Laboratory data

[experimental] AgAlP2Se6 (monoclinic, cell setting with c = 702.8 pm): monoclinic angle β = 107 °
[experimental] (NH4)4NaP3O10(H2O)4: monoclinic angle β = 105 °